| formula | thermal conductivity [W/(cm K)], measured |
|---|---|
| Be3Al2Si6O18 (P6/mcc, beryl, golden beryl variety, in the basal plane, 319.4 K) | 0.034 |
| Al2O3 (ceramic, 673 K) | 0.13 |
| Mo (at least 99.9% pure, 800 K) | 1.2 |
| Y3Fe5O12 (zero field, 1.26 mm2 cross-section, along [210], 1.4 K) | 0.0066 |